Task: give the experimental result for Pt (4f7/2, for Pt).
Answer: core-level binding energy 71.2 eV

Task: give the experimental result for TiO2 (film, O 1s, fitted component of mixed oxynitrided surface layer, for O).
Answer: core-level binding energy 529.76 eV

Q: What core-level binding energy has been measured for Ti (2p1/2, for Ti)?
A: 461.2 eV.

Task: give the experimental result for NdCoO3 (2p3/2, Co3+, for Co).
Answer: core-level binding energy 780.1 eV

Q: What core-level binding energy has been measured for RbPdF3 (cubic perovskite, 3d5/2, for Pd)?
A: 337.7 eV.

Q: What core-level binding energy has been measured for LiF (1s, for Li)?
A: 58.8 eV.

Q: What core-level binding energy has been measured for In0.406Sn0.043O0.551 (film, 3d5/2, for Sn, 298 K)?
A: 486.4 eV.

Task: give the experimental result for C (1s, relative to vacuum level, for C).
Answer: core-level binding energy 289.3 eV

Task: give the experimental result for B (B 1s, for B).
Answer: core-level binding energy 187.3 eV

Task: give the experimental result for Si3N4 (Si 2p, for Si).
Answer: core-level binding energy 101.6 eV

Task: give the experimental result for Cu (2p3/2, calibration reference, for Cu).
Answer: core-level binding energy 932.67 eV

Q: What core-level binding energy has been measured for Y2O3 (film, 3d3/2, sputtered film on nitrided Ge, for Y)?
A: 158.5 eV.